Experimental results

When Fe (reported data scattered, for H) is measured, the diffusion prefactor D0 is 0.00075 cm²/s.

Researchers measured MgO (for Ni, 2173 to 2723 K) and found that its diffusion prefactor D0 is 0.014 cm²/s.

When GaAs (with Q = 3.4 eV, for Cr) is measured, the diffusion prefactor D0 is 630000 cm²/s.

When Au0.66Ag0.34 (110Ag tracer, for Ag, 927 to 1244 K) is measured, the diffusion prefactor D0 is 0.11 cm²/s.

When Ni0.97S (for Ni, along c, 998 to 1153 K) is measured, the diffusion prefactor D0 is 0.011 cm²/s.

Researchers measured Mg2SiO4 (olivine, M2 site, for Mg, 1273 to 1423 K) and found that its diffusion prefactor D0 is 1.8e-08 cm²/s.

Researchers measured NiCr2O4 (spinel, for Fe) and found that its diffusion prefactor D0 is 0.0014 cm²/s.

Researchers measured Fe (Im-3m, bcc, for C) and found that its diffusion prefactor D0 is 0.026 cm²/s.

Researchers measured SiO2 (amorphous, film, thermally grown oxide on silicon, for P) and found that its diffusion prefactor D0 is 3.9e-12 cm²/s.

When Ti (Im-3m, β, below about 1200 C, for W) is measured, the diffusion prefactor D0 is 0.0036 cm²/s.

When Ag0.513Mg0.487 (for Ag, 773 to 973 K) is measured, the diffusion prefactor D0 is 0.39 cm²/s.

When Zn (P63/mmc, hcp, for Zn, 513 to 683 K) is measured, the diffusion prefactor D0 is 0.19 cm²/s.

When KAl3Si3O10(OH)2 (muscovite, for Ar) is measured, the diffusion prefactor D0 is 0.0004 cm²/s.

When Zn (P63/mmc, hcp, for Zn, in the basal plane) is measured, the diffusion prefactor D0 is 0.58 cm²/s.

When Fe (α, bcc, for C, 223 to 473 K) is measured, the diffusion prefactor D0 is 0.004 cm²/s.

Researchers measured Ta (dilute limit, for D) and found that its diffusion prefactor D0 is 0.00038 cm²/s.

Researchers measured Al2O3 (polycrystal, for U, 1623 to 1773 K) and found that its diffusion prefactor D0 is 17 cm²/s.

When ZrC0.97 (for Zr, 2500 to 3100 K) is measured, the diffusion prefactor D0 is 1030 cm²/s.

Researchers measured Si (for Ga) and found that its diffusion prefactor D0 is 180 cm²/s.

When GaAs (for S, 973 to 1273 K) is measured, the diffusion prefactor D0 is 1.6e-05 cm²/s.

Researchers measured Fe (γ, for C) and found that its diffusion prefactor D0 is 0.7 cm²/s.

When CdS (for Cu, 723 to 1023 K) is measured, the diffusion prefactor D0 is 0.0015 cm²/s.

When Ag0.9631Pd0.0369 (for Ag, 988 to 1215 K) is measured, the diffusion prefactor D0 is 0.194 cm²/s.

Researchers measured Fe (γ, chemical diffusion, solid solution range, for P, 1523 to 1623 K) and found that its diffusion prefactor D0 is 28.3 cm²/s.